By experiment, one obtains for Ho (hcp) a Curie temperature of -254 °C.